Experiment gives PbAs2S4 (P21/c, at 640 nm, sartorite, R1, polished section) a reflectance of 30.8 %.
Experiments find that BN (F-43m, at 8696 nm, zincblende, reststrahlen maximum) has a reflectance of 84 %.
Experiment gives Fe3O4 (Fd-3m, magnetite, orange light, polished section) a reflectance of 21 %.
Experiment gives Pd2Sb (Cmc21, at 470 nm, naldrettite, R1, in air) a reflectance of 49 %.